Measured properties

As measured, Co (Fm-3m, fcc, for Co, 923 to 1743 K) is found to have an activation energy of diffusion of 3.15 eV.
Nb (dilute, for C, 408 to 548 K) was studied experimentally, and its activation energy of diffusion equals 1.44 eV.
As measured, Si (intrinsic diffusivity, low B concentration, for B) is found to have an activation energy of diffusion of 3.47 eV.
Fe (bcc, for N) was studied experimentally, and its activation energy of diffusion equals 0.79357 eV.